Laboratory data

Experiments find that Cs3P7 (Fm-3m, plastic, cF40, 293 K) has a unit cell of a = 11.167 Å.
Experiments find that Ba0.6K0.4BiO3 (Pm-3m) has a unit cell of a = 4.287 Å.